Reported measurements

According to lab measurements, C (amorphous, film, diamond-like carbon, filtered arc) has a Vickers hardness of 39.2 GPa.

According to lab measurements, Al2O3 (R-3c, ceramic, corundum, >99.8% pure, 1.7 um grains) has a Vickers hardness of 20 GPa.

In the laboratory, LaPO4 (P21/c, monazite, approximate) shows a Vickers hardness of 6 GPa.

In the laboratory, TiN (ceramic, 98% dense, nanocrystalline, grain size 65-75 nm) shows a Vickers hardness of 24 GPa.

According to lab measurements, Ni (polycrystal, 10 kg load, from carbonyl nickel powder, 298 K) has a Vickers hardness of 0.75 GPa.

According to lab measurements, Si has a Vickers hardness of 12 GPa.

In the laboratory, Al (approximate, 298 K) shows a Vickers hardness of 0.3 GPa.

According to lab measurements, Ti4AlN3 (polycrystal, dense bulk, annealed at 1300 C) has a Vickers hardness of 2.7 GPa.

According to lab measurements, CeO2 (ceramic, 96.15% dense, spark plasma sintered at 1000 °C, grain size 353 nm) has a Vickers hardness of 7.4 GPa.

In the laboratory, Cr2AlC (polycrystal, 95% dense, 35 um grains) shows a Vickers hardness of 3.5 GPa.

In the laboratory, (Na2O)0.30(B2O3)0.70 (amorphous, annealed glass, batch composition, load 245 mN, 293 K) shows a Vickers hardness of 4.44 GPa.

In the laboratory, LaB6 (load 7 N) shows a Vickers hardness of 26 GPa.